Measured properties

Al (printed as conductivity, 293 K) | measured | resistivity 2.71 μΩ cm
Pt (conductivity, wire, 373 K) | measured | resistivity 14.9 μΩ cm
Fe (annealed) | measured | resistivity 9.7 μΩ cm
Mn (defect contribution subtracted, 298 K) | measured | resistivity 139 μΩ cm
AuCu (atomically disordered) | measured | resistivity 14 μΩ cm
MoSi2 | measured | resistivity 21.5 μΩ cm
Cu0.989Ni0.011 (400 K) | measured | resistivity 3.62 μΩ cm
TiC (ceramic, 293 K) | measured | resistivity 70 μΩ cm
Ag0.904Cd0.096 | measured | resistivity 4.35 μΩ cm
Y (in the basal plane, 298 K) | measured | resistivity 72.5 μΩ cm
Ni (99% Ni) | measured | resistivity 7 μΩ cm
Sb (291 K) | measured | resistivity 45 μΩ cm
U3As4 (I-43d, Th3P4 type, along [111], 300 K) | measured | resistivity 499 μΩ cm
TaC (face-centred cubic, 293 K) | measured | resistivity 30 μΩ cm
WSi2 (film, CVD at 400 C) | measured | resistivity 30 μΩ cm
Sn (I41/amd, polycrystal, β) | measured | resistivity 11.1 μΩ cm